According to lab measurements, C (amorphous, 173.2 K) has a thermal conductivity of 1.1 W/(m K).
According to lab measurements, GdCa4O(BO3)3 (along Z (dielectric axis), 445 K) has a thermal conductivity of 1.807 W/(m K).
In the laboratory, Si3N4 (ceramic, hot-pressed 1700 °C, 3 wt% MgO additive, 298 K) shows a thermal conductivity of 40 W/(m K).
In the laboratory, Al (273 to 373 K) shows a thermal conductivity of 221.9 W/(m K).
According to lab measurements, MgO (80 K) has a thermal conductivity of 460 W/(m K).
According to lab measurements, SiO2 (amorphous, vitreous, 400 K) has a thermal conductivity of 1.51 W/(m K).
According to lab measurements, S (orthorhombic, 293 K) has a thermal conductivity of 0.25 W/(m K).
According to lab measurements, Nb (bcc, 298 K) has a thermal conductivity of 52.3 W/(m K).
According to lab measurements, Y (hcp, 293 K) has a thermal conductivity of 15 W/(m K).
In the laboratory, Al (solid phase) shows a thermal conductivity of 211 W/(m K).
According to lab measurements, Mo (2477 K) has a thermal conductivity of 86.2 W/(m K).
According to lab measurements, Zr (1000 K) has a thermal conductivity of 21.5 W/(m K).
According to lab measurements, U0.8Pu0.2N (873 K) has a thermal conductivity of 17.1 W/(m K).
In the laboratory, Be (polycrystal, 1200 K) shows a thermal conductivity of 85 W/(m K).
According to lab measurements, MgAl2O4 (spinel, 308 K) has a thermal conductivity of 13.8 W/(m K).
In the laboratory, MgO (ceramic, 2% porosity, 1700 K) shows a thermal conductivity of 6.4 W/(m K).